Laboratory data

formula	Seebeck coefficient (measured) [μV/K]
Mo (1400 K)	14.94
Ge (2e+15 carriers per cm³, n-type, 300 K)	-800
LaSi	-4
Hf (100 K)	0
SnSe (polycrystal, 2.5e+18 carriers per cm³, n-type, 1% Sb-doped, sintered nanostructured, 823 K)	-280.2
Tl2Ba2CaCu2O8 (approximate value, in the basal plane, 298 K)	14
Ce0.5La0.5Cu2.05Si2 (maximum of S(T), 150 K)	35
Ho (1000 K)	2.8
V (older Pb reference scale, 80 K)	2.91
CsAu (n-type, carriers 1e18 to 1e19 per cm3, excess Cs, 300 K)	-23
LaGe	-3.9
Sr8Ga16Ge30 (8.5e+20 carriers per cm³, clathrate, 300 K)	-71
Cu2Se (p-type, hole concentration 1.4-1.7e20 per cm3, 298 K)	135
Na1.5Co2O4 (ceramic, in-plane of partly textured ceramic, 95.5% dense, 298 K)	121
SnSe (4e+19 carriers per cm³, p-type, doped with 1.5% Na, along b, 300 K)	160
NaCo2O4 (p-type, approximate value, 300 K)	100